Experimental results

By experiment, one obtains for AlN (P63mc, wurtzite, A1, 298 K) a zone-centre LO phonon of 888 cm⁻¹. Measurements on AgCl yield a zone-centre LO phonon of 181 cm⁻¹.